Experiment gives Cu0.706Zn0.294 (brass with 30% Zn, taken as weight percent, 673 K) a thermal conductivity of 133 W/(m K).

Experiments find that Se (hexagonal, 298 K) has a thermal conductivity of 2 W/(m K).

Experiments find that Y3Al5O12 (Cr-doped laser crystal, 298 K) has a thermal conductivity of 10 W/(m K).

Experiments find that PbTe (polycrystal, 5.1e+18 carriers per cm³, total, p-type, Ag-doped, spark plasma sintered, 100 nm to 1 um grains, 95% dense, 298 K) has a thermal conductivity of 2.8 W/(m K).

Experiment gives ThO2 (978 K) a thermal conductivity of 3.3 W/(m K).

Experiments find that Mo (polycrystal) has a thermal conductivity of 137 W/(m K).

Experiments find that Ti2InC (211 MAX phase, 298 K) has a thermal conductivity of 26 W/(m K).

Experiment gives TaB2 (ceramic, 473 K) a thermal conductivity of 14 W/(m K).

Experiment gives CaO (ceramic, pore-free) a thermal conductivity of 14 W/(m K).

Experiments find that Tb (along c, 150 K) has a thermal conductivity of 15 W/(m K).

Experiments find that Si3N4 (P63/m, ceramic, β, textured ceramic, perpendicular to the grain alignment direction) has a thermal conductivity of 52 W/(m K).

Experiment gives Rh a thermal conductivity of 146 W/(m K).

Experiments find that C (diamond, 298 K) has a thermal conductivity of 1350 W/(m K).

Experiments find that Co (P63/mmc, hexagonal close-packed (ε)) has a thermal conductivity of 100 W/(m K).

Experiment gives Ti (1900 K) a thermal conductivity of 28 W/(m K).

Experiment gives SrZrO3 (bulk (pore-free) value, 1273 K) a thermal conductivity of 2.1 W/(m K).

Experiments find that Al (nominal value, 300 K) has a thermal conductivity of 220 W/(m K).

Experiment gives Tl5Te3 (In5Bi3 type, total, 320 K) a thermal conductivity of 2.3 W/(m K).

Experiment gives InSb (lattice part, 300 K) a thermal conductivity of 16 W/(m K).

Experiment gives C (Fd-3m, diamond, 300 K) a thermal conductivity of 2310 W/(m K).

Experiments find that KI (polycrystal, pressed at 8000 atm, 273 K) has a thermal conductivity of 2.9 W/(m K).

Experiments find that MgAl2O4 (polycrystal, spinel, 298 K) has a thermal conductivity of 9.5 W/(m K).

Experiment gives Zn (polycrystal, redistilled, cast, 103 K) a thermal conductivity of 117 W/(m K).

Experiment gives Pu0.965Ga0.035 (δ, 673 K) a thermal conductivity of 17 W/(m K).